In the laboratory, BaSO4 (for Ba-O, 1283 K) shows a bond length of 3 Å.
According to lab measurements, K3Hg(NO2)4(NO3) (first nitrite ligand, shorter bond, for Hg-O) has a bond length of 2.4 Å.
According to lab measurements, Fe2SiO4 (Pnma, α (olivine), average metal-oxygen distance, for Fe-O) has a bond length of 2.2 Å.
According to lab measurements, LiCl (for Li-Cl) has a bond length of 2.6 Å.
According to lab measurements, TiO2 (Pbca, brookite, average of the six Ti-O bonds, for Ti-O, 898 K) has a bond length of 2 Å.
According to lab measurements, K2Mo8O16 (Mo(1)-O(4), regular clusters, for Mo-O) has a bond length of 2.1 Å.
According to lab measurements, La2CuO4 (four short bonds of CuO6 octahedron, for Cu-O) has a bond length of 1.9 Å.
According to lab measurements, TiO2 (P42/mnm, rutile, 4 shorter bonds; 2 others at 198.8 pm, for Ti-O) has a bond length of 1.9 Å.